Measured properties

Task: give the experimental result for Nd0.9Ca0.1Fe0.9Sn0.1O3 (ceramic, distorted perovskite).
Answer: Néel temperature 615 K

Q: What Néel temperature has been measured for FeMnO3 (Ia-3, bixbyite, ferrimagnetic to antiferromagnetic on cooling)?
A: 36 K.

Task: give the experimental result for NiO (film, 20 monolayer (100) film on MgO(100)).
Answer: Néel temperature 470 K

Q: What Néel temperature has been measured for DyVO4 (approximate)?
A: 3 K.

Q: What Néel temperature has been measured for YbBiPt (F-43m, half-Heusler, spin-density-wave type)?
A: 0.4 K.

Task: give the experimental result for Ba2CoWO6 (B-site ordered perovskite).
Answer: Néel temperature 17 K

Task: give the experimental result for LaMn7O12 (AA'3B4O12 ordered perovskite, B-site Mn3+ sublattice).
Answer: Néel temperature 78 K

Q: What Néel temperature has been measured for MnSi (helical magnetic ordering temperature, not a simple antiferromagnet)?
A: 30 K.

Task: give the experimental result for CrSBr.
Answer: Néel temperature 134 K

Task: give the experimental result for Cs3Cu2Cl7(H2O)2.
Answer: Néel temperature 1.62 K

Q: What Néel temperature has been measured for TbGa2 (P6/mmm, AlB2 type)?
A: 18 K.

Task: give the experimental result for SrGd2O4 (orthorhombic).
Answer: Néel temperature 2.8 K

Q: What Néel temperature has been measured for CeRhIn5 (tetragonal)?
A: 3.8 K.

Q: What Néel temperature has been measured for MnSiN2?
A: 490 K.

Task: give the experimental result for WV2O6 (trirutile).
Answer: Néel temperature 117 K

Task: give the experimental result for Dy (P63/mmc, hcp, onset of spiral order).
Answer: Néel temperature 179 K

Q: What Néel temperature has been measured for Ce3Pd20Si6 (Fm-3m, Cr23C6 type, presumably antiferromagnetic, sample dependent)?
A: 0.17 K.

Q: What Néel temperature has been measured for Ho3Al5O12 (Ia-3d, garnet, approximate)?
A: 0.95 K.

Task: give the experimental result for SrFe2As2 (spin density wave, coincides with structural transition, approximate).
Answer: Néel temperature 200 K

Q: What Néel temperature has been measured for Tb (approximate, helical antiferromagnetic below this)?
A: 230 K.

Task: give the experimental result for U2N2P (hexagonal).
Answer: Néel temperature 370 K

Task: give the experimental result for ZnFe2O4 (Fd-3m, spinel, bulk, approximate).
Answer: Néel temperature 9.5 K

Task: give the experimental result for Au5Mn2 (C2/m, monoclinic).
Answer: Néel temperature 353 K

Q: What Néel temperature has been measured for PrB6 (paramagnetic to incommensurate antiferromagnetic)?
A: 6.9 K.

Task: give the experimental result for Mn (alpha).
Answer: Néel temperature 100 K

Q: What Néel temperature has been measured for Mn0.76Pd0.24 (γ (fcc), approximate, to 3Q phase)?
A: 250 K.

Q: What Néel temperature has been measured for ZnCr2Se4 (Fd-3m)?
A: 22 K.

Q: What Néel temperature has been measured for Mn3GaN (perovskite)?
A: 298 K.

Task: give the experimental result for YMnO3 (powder, hexagonal).
Answer: Néel temperature 70 K

Task: give the experimental result for NaSmMnWO6 (P21, higher of two magnetic transitions).
Answer: Néel temperature 12 K

Task: give the experimental result for Ca2Fe2O5 (orthorhombic).
Answer: Néel temperature 720 K

Task: give the experimental result for CeRu2Ge2 (I4/mmm, ThCr2Si2 type, antiferromagnetic between 8.5 and 7.5 K, ferromagnetic below).
Answer: Néel temperature 8.5 K